[lab-measured] NaPO3 (amorphous, metaphosphate glass): linear thermal expansion coefficient = 17 10⁻⁶/K
[lab-measured] SiC (ceramic, typical structural ceramic, 293 to 673 K): linear thermal expansion coefficient = 3.5 10⁻⁶/K
[lab-measured] CaF2 (Fm-3m, fluorite, nominal 20-1000 C mean, from bond distances, 293 to 1273 K): linear thermal expansion coefficient = 21 10⁻⁶/K
[lab-measured] Pu (ε): linear thermal expansion coefficient = 26 10⁻⁶/K
[lab-measured] Sn (tetragonal, 298 K): linear thermal expansion coefficient = 21 10⁻⁶/K
[lab-measured] Co0.900Ni0.100 (303 to 373 K): linear thermal expansion coefficient = 13 10⁻⁶/K
[lab-measured] Mo (single crystal or bulk, 298 K): linear thermal expansion coefficient = 5 10⁻⁶/K
[lab-measured] IrO2 (in the basal plane, 300 K): linear thermal expansion coefficient = 3.8 10⁻⁶/K